Experimental results

## Mo0.09Ti0.91 (Im-3m, bcc, metastable)
Experimental results
superconducting temperature: 3.09 K

## TaC (Fm-3m, B1 (NaCl type), about 0% nonmetal vacancies)
Experimental results
superconducting temperature: 10.35 K